Laboratory data

| composition | bond length [Å], lab-measured |
|---|---|
| CsSb2F7 (shortest of several unequal bonds, for Sb-F) | 2.01 |
| ZrSiO4 (I41/amd, zircon, shorter of two Zr-O distances, for Zr-O) | 2.13 |
| VOF3 (shorter of the listed distances for this pair, for V-F) | 1.76 |
| InVO4 (Cmcm, for In-O) | 2.16 |
| Sr0.33Ca0.67Fe2As2 (I4/mmm, ThCr2Si2 type, for Fe-Fe, 250 K) | 2.7624 |
| CaBe2(PO4)2 (grand mean over phosphate tetrahedra, for P-O) | 1.53 |
| MgCr2O4 (magnesiochromite, mean of six cation-oxygen distances in octahedral site, for Cr-O) | 1.994 |
| FeCO3 (siderite, for C-O) | 1.287 |
| MnF2 (P42/mnm, rutile, for Mn-F, 298 K) | 2.11 |
| GeSb2Te4 (Fm-3m, rock salt, for Ge-Te) | 2.88 |
| Ba3Al3P5 (R-3c, Ba2-P2 bond, for Ba-P) | 3.181 |
| Na2Pd(CN)4(H2O)3 (ion 1, C1-N1, uncorrected for thermal motion, for C-N) | 1.182 |
| TiSb (P63/mmc, NiAs type, for Ti-Sb) | 2.82 |
| Ba3CaCuSi6O17 (for Cu-O) | 1.95 |
| CrO2 (rutile type, other two of the six M-X bonds, for Cr-O) | 1.891 |
| Zn3In2S6 (Zn3In2S6 type, octahedral In, for In-S) | 2.62 |
| KH3(SO4)2 (mean S-O to non-hydroxyl oxygen, H2SO4 unit, for S-O) | 1.421 |
| Ar (solid, for Ar-Ar) | 3.81 |
| (BrF2)2GeF6 (monoclinic, terminal F in anion, for Ge-F) | 1.73 |
| PbO2 (rutile type, the other two bonds of the octahedron, for Pb-O) | 2.154 |
| TiS (R-3m, high-temperature form, NiAs superlattice, shortest Ti-S distance, for Ti-S) | 2.32 |
| IBr (intramolecular, for I-Br) | 2.524 |
| NiCl2(H2O)6 (water H2O(2), H bonded to O, for O-H) | 0.96 |
| MgAl2O4 (Fd-3m, spinel, octahedral site, for Al-O, 1503 K) | 1.956 |